{"formula": "Zn (hexagonal, along a)", "source": "experimental", "linear thermal expansion coefficient [10⁻⁶/K]": 15}
{"formula": "Bi2Sr2CaCu2O8 (Bi2212, along c, 293 K)", "source": "experimental", "linear thermal expansion coefficient [10⁻⁶/K]": 15.1}
{"formula": "Ca3Al2(SiO4)3 (Ia-3d, grossularite garnet, specimen 1, 313 K)", "source": "experimental", "linear thermal expansion coefficient [10⁻⁶/K]": 6.93}
{"formula": "MgO(Al2O3)3.5 (Fd-3m, spinel, 313 K)", "source": "experimental", "linear thermal expansion coefficient [10⁻⁶/K]": 5.9}
{"formula": "SiC (ceramic, hot pressed, open porosity below 0.5%, 293 to 1373 K)", "source": "experimental", "linear thermal expansion coefficient [10⁻⁶/K]": 4.5}
{"formula": "Au (polycrystal, interconnect wire)", "source": "experimental", "linear thermal expansion coefficient [10⁻⁶/K]": 14.2}
{"formula": "CoPt (commercial permanent-magnet alloy, 76.7 wt% Pt)", "source": "experimental", "linear thermal expansion coefficient [10⁻⁶/K]": 11.4}
{"formula": "Pb5(PO4)3F (β, monoclinic apatite, along c, 1123 to 1173 K)", "source": "experimental", "linear thermal expansion coefficient [10⁻⁶/K]": 86.9}
{"formula": "MgF2 (P42/mnm, rutile, mean over directions, 313 K)", "source": "experimental", "linear thermal expansion coefficient [10⁻⁶/K]": 11}
{"formula": "CrSi2 (bulk sample, 300 K)", "source": "experimental", "linear thermal expansion coefficient [10⁻⁶/K]": 10.7}
{"formula": "Si (Fd-3m, diamond, 300 K)", "source": "experimental", "linear thermal expansion coefficient [10⁻⁶/K]": 2.59}
{"formula": "MgO (293 K)", "source": "experimental", "linear thermal expansion coefficient [10⁻⁶/K]": 9.7}
{"formula": "Ni (mean, from total elongation 0-1000 °C, 273 to 1273 K)", "source": "experimental", "linear thermal expansion coefficient [10⁻⁶/K]": 16.8}
{"formula": "B2O3 (amorphous, glass, 0.01 mol% Na2O, 293 to 373 K)", "source": "experimental", "linear thermal expansion coefficient [10⁻⁶/K]": 15.43}
{"formula": "Fe (fcc, 1189 to 1661 K)", "source": "experimental", "linear thermal expansion coefficient [10⁻⁶/K]": 23}
{"formula": "C (film, diamond, nanocrystalline)", "source": "experimental", "linear thermal expansion coefficient [10⁻⁶/K]": 1}
{"formula": "Ta (297 to 3140 K)", "source": "experimental", "linear thermal expansion coefficient [10⁻⁶/K]": 9.1}
{"formula": "TbB4 (quasi-isotropic mean)", "source": "experimental", "linear thermal expansion coefficient [10⁻⁶/K]": 6.55}
{"formula": "Gd (along a, 800 K)", "source": "experimental", "linear thermal expansion coefficient [10⁻⁶/K]": 7.7}
{"formula": "SiO2 (amorphous, film, thermally grown on Si)", "source": "experimental", "linear thermal expansion coefficient [10⁻⁶/K]": 0.5}
{"formula": "Pr (P63/mmc, α, along c, 297 K)", "source": "experimental", "linear thermal expansion coefficient [10⁻⁶/K]": 11.2}
{"formula": "Si3N4 (ceramic, hot-pressed)", "source": "experimental", "linear thermal expansion coefficient [10⁻⁶/K]": 3.1}
{"formula": "Al (100 K)", "source": "experimental", "linear thermal expansion coefficient [10⁻⁶/K]": 12.2}
{"formula": "Ti (polycrystal, isostatically pressed and sintered powder, 95-98% dense, 573 K)", "source": "experimental", "linear thermal expansion coefficient [10⁻⁶/K]": 9.41}